Experiment gives RbCl (Fm-3m, NaCl type) a static permittivity of 4.92.